Values from experiment

compound	linear thermal expansion coefficient (measured) [10⁻⁶/K]
Se (hexagonal)	37.9
Al2O3 (R-3c, polycrystal, corundum, 293 to 1273 K)	9
Ta2O5 (amorphous, film)	3.6
Al6Si2O13 (ceramic, mullite, approximate mean value)	5.6
Lu (P63/mmc, hcp, 298 K)	9.9
Al (Fm-3m, fcc, 773 K)	31.1
Dy (P63/mmc, α, hcp, along c, 400 K)	16.6
Pt (bulk, 298 K)	8.9
Zn (273 to 373 K)	28.6
Hf2InC (along c)	7.6
BeO (ceramic, 99.5% BeO, density 2.85 g/cm3, 298 K)	7
LaB6 (simple cubic, CsCl-type)	5.6
Te (trigonal, along c, 293 K)	-2.3
Al0.5Ga0.5PO4 (powder, low-cristobalite, along a)	18.7
Y3Fe4Al1O12 (polycrystal, 623 K)	11.1
SnO2 (P42/mnm, cassiterite, along a, 298 to 673 K)	4.3